[measured] SiO2 (coesite, 298 K): elastic constant C22 = 230 GPa
[measured] KAlSi3O8 (microcline, 298 K): elastic constant C22 = 171 GPa
[measured] Al5SiO9.5 (mullite, 298 K): elastic constant C22 = 244.2 GPa
[measured] LiGaO2 (orthorhombic): elastic constant C22 = 120 GPa
[measured] LiGaO2: elastic constant C22 = 120 GPa
[measured] SmAlO3 (orthorhombic perovskite, orthorhombic axes, Pbnm setting): elastic constant C22 = 328 GPa
[measured] FeSiO3 (ferrosilite, 298 K): elastic constant C22 = 136 GPa
[measured] FeSiO3 (ferrosilite, orthorhombic pyroxene, 298 K): elastic constant C22 = 136 GPa
[measured] (NH4)2SO4 (orthorhombic, 293 K): elastic constant C22 = 29.81 GPa
[measured] NH4LiSO4 (II, 295.15 K): elastic constant C22 = 44.22 GPa
[measured] Mg1.86Fe0.14SiO4 (olivine, 298 K): elastic constant C22 = 197.6 GPa
[measured] Mg2SiO4 (forsterite, 298 K): elastic constant C22 = 199.8 GPa
[measured] Fe2SiO4 (400 K): elastic constant C22 = 170.1 GPa
[measured] Mg2SiO4 (forsterite, adiabatic, 298 K): elastic constant C22 = 200 GPa
[measured] Na2Al2Si3O10(H2O)2 (natrolite, 298 K): elastic constant C22 = 65.7 GPa
[measured] Mg1.8Fe0.2SiO4 (olivine, isothermal, 298 K): elastic constant C22 = 197.1 GPa
[measured] NH4LiSO4 (295.15 K): elastic constant C22 = 44.22 GPa
[measured] (NH4)2BeF4 (200 K): elastic constant C22 = 22.5 GPa
[measured] S (orthorhombic, 298 K): elastic constant C22 = 12.7 GPa
[measured] BaSO4 (barite, 298 K): elastic constant C22 = 81 GPa
[measured] BaSO4 (barite, 298 K): elastic constant C22 = 78.1 GPa
[measured] NaAlSi3O8 (low albite, x2 parallel to b, x1 perpendicular to b and c): elastic constant C22 = 183.5 GPa
[measured] Na2SO4 (thenardite, 298 K): elastic constant C22 = 105 GPa
[measured] Mg0.845Fe0.152SiO3 (orthorhombic pyroxene, 298 K): elastic constant C22 = 165.4 GPa